Values from experiment

According to lab measurements, C (Fd-3m, diamond, 306 K) has a heat capacity of 6.623 J/(mol K).

In the laboratory, TiN (Fm-3m, B1, 298.15 K) shows a heat capacity of 37.1 J/(mol K).

According to lab measurements, Ge (cubic, mean over 0-100 C, 273 to 373 K) has a heat capacity of 22.5 J/(mol K).

In the laboratory, TiO2 (I41/amd, anatase) shows a heat capacity of 56.98 J/(mol K).

In the laboratory, Cd (mean over range, 273 to 373 K) shows a heat capacity of 26.21 J/(mol K).

According to lab measurements, As (crystalline, 294 to 341 K) has a heat capacity of 26 J/(mol K).

According to lab measurements, Sr has a heat capacity of 25.4 J/(mol K).

In the laboratory, Al (average value) shows a heat capacity of 24.3 J/(mol K).

In the laboratory, Cr (mean over 0-100 C, 273 to 373 K) shows a heat capacity of 22.4 J/(mol K).

In the laboratory, P4S3 (Pnma, 298 K) shows a heat capacity of 162.6 J/(mol K).

In the laboratory, K4Fe(CN)6 shows a heat capacity of 322.2 J/(mol K).

According to lab measurements, Ag2S (298 K) has a heat capacity of 76.53 J/(mol K).

In the laboratory, Ir (fcc, 293 K) shows a heat capacity of 24.8 J/(mol K).

According to lab measurements, CsBr (298.15 K) has a heat capacity of 52.18 J/(mol K).

According to lab measurements, Ti (α, 298 K) has a heat capacity of 24.9 J/(mol K).

In the laboratory, Pt (298.15 K) shows a heat capacity of 25.69 J/(mol K).

In the laboratory, NaF (Fm-3m, rock salt (B1), 298 K) shows a heat capacity of 46.82 J/(mol K).

In the laboratory, Ga (298.15 K) shows a heat capacity of 26.064 J/(mol K).

In the laboratory, P (yellow phosphorus, 298.15 K) shows a heat capacity of 23.22 J/(mol K).

According to lab measurements, V2O4 (298.15 K) has a heat capacity of 112.1 J/(mol K).

According to lab measurements, YLiF4 (I41/a, scheelite, 300 K) has a heat capacity of 136 J/(mol K).

In the laboratory, Ta shows a heat capacity of 25.21 J/(mol K).

In the laboratory, SiO2 (tridymite, 298 K) shows a heat capacity of 44.6 J/(mol K).

In the laboratory, Cr (273 K) shows a heat capacity of 22.71 J/(mol K).